As measured, BN (P63/mmc, hexagonal, along a, 230 K) is found to have a linear thermal expansion coefficient of -2.9 10⁻⁶/K.